Laboratory data

formula, source, optical gap [eV]
"C (amorphous, film, ta-C, tetrahedral amorphous carbon, sp3 fraction above 80%)", measured, 2.5
"ZnO (P63mc, film, wurtzite, sol-gel, solution 1, preheated 300 C, annealed 700 C, optical transmittance)", measured, 3.29
"Ga2O3 (C2/m, film, β, Tauc plot)", measured, 4.9
"Hg0.806Cd0.194Te (n-type, effective donors 2.2e16 cm-3, infrared transmission, 300 K)", measured, 0.16
"ZnIn2S4 (powder, hexagonal, flower-like microspheres of thin nanosheets, UV-vis diffuse reflectance)", measured, 2.53
"Si (2e+18 carriers per cm³, p-type, doped; energy where absorption is 10 cm-1, photothermal deflection spectroscopy)", measured, 1.08
"EuTe (film, grown on BaF2, optical transmittance)", measured, 2.26
GaAs, measured, 1.42
"Ho2O3 (Ia-3, film, C-form, fundamental absorption edge, films 60-400 nm thick, 298 K)", measured, 5.27
Al2O3 (α), measured, 8.3
"TiO2 (powder, sol-gel derived, UV-Vis absorption edge)", measured, 3.23
"SnO2 (tetragonal, nearly stoichiometric, listed as fundamental bandgap, in the basal plane, 298 K)", measured, 3.47
"GaP (substrate, indirect gap, optical absorption)", measured, 2.25
"Ge13Te67Ga20 (amorphous, film, annealed at 100 C, spectroscopic ellipsometry)", measured, 0.93
"ZnO (powder, direct Tauc plot, phase assigned within multiphase powder, diffuse reflectance Tauc plot)", measured, 3.23
"RhAs2 (direct, 300 K)", measured, 1.15
"In2O3 (film, ultrathin 2D film, 4.5 nm thick, optical absorption)", measured, 3.65
"Al2O3 (film, UV absorption edge, anodized film)", measured, 6.8
"Cu5Sn2S7 (film, direct, p-type, 5.3e20 cm-3 holes, Tauc plot)", measured, 1.45
"SrCu2O2 (film, 6.1e+17 carriers per cm³, p-type, K-doped)", measured, 3.3
"BaO (approximate value, optical measurements)", measured, 4.0
"Cu2FeSnS4 (film, direct, Tauc plot)", measured, 1.5
KBiO3 (diffuse reflectance), measured, 2.04
"CdO (film, cubic, direct, In-doped 3.9 wt% In, degenerate, grown by PLD on quartz glass)", measured, 2.97
"BiOCl (powder, tetragonal, direct, hydrothermal square plates exposing (001), UV-vis diffuse reflectance)", measured, 3.39
"K0.30MoO3 (blue bronze, semiconducting Peierls state below 180 K, polarized optical reflectivity)", measured, 0.15
"CuInSe2 (film, selenised metal precursor film)", measured, 0.93
"As2Se3 (amorphous, approximate)", measured, 1.8
"SnS (Pnma, approximate, undoped, optical measurement)", measured, 1.1
"Si (amorphous, film, hydrogenated amorphous silicon)", measured, 1.72
"GeTe (amorphous, photon energy where absorption coefficient is 100 cm-1, 298 K)", measured, 0.52
"TiO2 (film, indirect-transition Tauc plot, hydrothermally synthesized nanocrystalline film, Kubelka-Munk Tauc plot)", measured, 3.12